Experiments find that TlCl (Pm-3m, CsCl type, elastic) has a Debye temperature of 125 K.
Experiments find that S (α, orthorhombic, 298 K) has a Debye temperature of 527 K.
Experiments find that Pd (bulk value) has a Debye temperature of 274 K.
Experiment gives Hg (solid, mostly from low-temperature calorimetry) a Debye temperature of 71.9 K.
Experiment gives Fe (Im-3m, α (bcc), ferromagnetic) a Debye temperature of 470 K.
Experiment gives CdCr2Se4 (spinel, 90 K) a Debye temperature of 360 K.
Experiments find that Gd (calorimetric, 298 K) has a Debye temperature of 155 K.
Experiments find that Mo (low-temperature limit, calorimetric) has a Debye temperature of 470 K.
Experiments find that Fe3O4 (above Verwey transition, calorimetric, 140 K) has a Debye temperature of 571 K.
Experiments find that Na (from heat capacity near T = half theta, calorimetric) has a Debye temperature of 150 K.
Experiment gives Zn (hcp) a Debye temperature of 322 K.
Experiment gives RbBr (calorimetric) a Debye temperature of 135 K.
Experiment gives Ba8Ag6Ge40 (diffraction) a Debye temperature of 240 K.
Experiments find that Al (Fm-3m, fcc, elastic) has a Debye temperature of 403 K.
Experiment gives B a Debye temperature of 1220 K.
Experiments find that Ir2Ga9 (Pc, Rh2Ga9 type) has a Debye temperature of 325 K.